When CaCl2 is measured, the heat of fusion is 28.37 kJ/mol.

When SrCl2 is measured, the heat of fusion is 17.1 kJ/mol.

When CaSO4 (hexagonal) is measured, the heat of fusion is 28.03 kJ/mol.

Researchers measured N2H4 (solid) and found that its heat of fusion is 12.6 kJ/mol.

When Zr is measured, the heat of fusion is 21 kJ/mol.

Researchers measured N2 (solid) and found that its heat of fusion is 0.7212 kJ/mol.

Researchers measured Zn (hexagonal) and found that its heat of fusion is 7.38 kJ/mol.

Researchers measured B10H14 (C2/c) and found that its heat of fusion is 22 kJ/mol.

Researchers measured Ca2MgSi2O7 (akermanite) and found that its heat of fusion is 123.6 kJ/mol.

Researchers measured P (yellow) and found that its heat of fusion is 0.63 kJ/mol.

When SrCl2 (β) is measured, the heat of fusion is 16.2 kJ/mol.

When Sb is measured, the heat of fusion is 20.1 kJ/mol.

Researchers measured SrCl2 and found that its heat of fusion is 16.1 kJ/mol.

When CuCl2 (cI (high-temperature)) is measured, the heat of fusion is 15.001 kJ/mol.

When ZrF4 is measured, the heat of fusion is 61 kJ/mol.

Researchers measured HCl (solid) and found that its heat of fusion is 1.992 kJ/mol.

Researchers measured Na and found that its heat of fusion is 2.594 kJ/mol.

Researchers measured K2CO3 and found that its heat of fusion is 27.588 kJ/mol.

When CuCl is measured, the heat of fusion is 10.3 kJ/mol.

When N2O (solid) is measured, the heat of fusion is 6.54 kJ/mol.

When Mn5Si3 (hexagonal) is measured, the heat of fusion is 173.2 kJ/mol.

Researchers measured TiF4 and found that its heat of fusion is 41 kJ/mol.

When BeCl2 is measured, the heat of fusion is 8.66 kJ/mol.

Researchers measured CaO and found that its heat of fusion is 79.496 kJ/mol.

Researchers measured NaClO3 and found that its heat of fusion is 22.59 kJ/mol.

When SrCl2 (cubic) is measured, the heat of fusion is 16.11 kJ/mol.

Researchers measured Li2CO3 and found that its heat of fusion is 43.9 kJ/mol.

When LiH is measured, the heat of fusion is 22.594 kJ/mol.

Researchers measured SnI2 and found that its heat of fusion is 19 kJ/mol.

When BaF2 is measured, the heat of fusion is 23 kJ/mol.

Researchers measured Be and found that its heat of fusion is 7.9 kJ/mol.

When Pu (epsilon) is measured, the heat of fusion is 2.83 kJ/mol.